Values from experiment

According to lab measurements, LiNbO3 (R3c) has a piezoelectric coefficient d15 of 69.2 pC/N.
According to lab measurements, K2.89Li1.55Nb5.11O15 (tetragonal) has a piezoelectric coefficient d15 of 68 pC/N.
In the laboratory, K0.562Na0.438Nb0.768Ta0.232O3 (perovskite, domain-engineered, poled along [001], 298 K) shows a piezoelectric coefficient d15 of 45 pC/N.
In the laboratory, Pb(Mg0.3333Nb0.6667)0.70Ti0.30O3 ([001]-poled, multidomain, effective 4mm symmetry, 298 K) shows a piezoelectric coefficient d15 of 190 pC/N.